| compound | activation energy of diffusion [eV], measured |
|---|---|
| Au (for Au) | 1.8083 |
| GaAs (for Sn, 1173 to 1423 K) | 1.8 |
| CaO (heated under argon, claimed intrinsic, for Ca, 1738 to 2033 K) | 2.79 |
| Ge (for B, 873 to 1173 K) | 4.55 |
| Ge (for Ga, 827 to 1189 K) | 3.35 |
| InP (for P, 1123 to 1273 K) | 5.65 |
| Cu (at 9.58% Zn, for Zn) | 1.8083 |
| Ni (self-diffusion in pure Ni, for Ni) | 2.8916 |